compound & method & elastic constant C11 [GPa] \\
\hline
Ni (298 K) & experiment & 251 \\
(ZrO2)0.8891(Y2O3)0.1109 (cubic, 293 K) & experiment & 404 \\
SrF2 (cubic, 300 K) & experiment & 124 \\
CaWO4 (tetragonal, 293 K) & experiment & 143 \\
S (orthorhombic, 298 K) & experiment & 14 \\
MnO (Fm-3m, rocksalt, 298 K) & experiment & 223 \\
ZnS (zincblende, 298 K) & experiment & 101 \\
BN (F-43m, zincblende) & experiment & 820 \\
Ar (Fm-3m, fcc, 10 K) & experiment & 4.2 \\
Pd (298 K) & experiment & 224 \\
KAl0.6Cr0.4(SO4)2(H2O)12 (298 K) & experiment & 25 \\
Ag (extrapolated to 0 K, 0 K) & experiment & 132 \\
Pt & experiment & 347 \\
GaAs (F-43m, zincblende, adiabatic, 298 K) & experiment & 119 \\
Ca10(PO4)6F2 (apatite) & experiment & 139 \\
In & experiment & 45 \\